Experimental results

By experiment, one obtains for Si (at 413.3 nm) a refractive index of 5.22.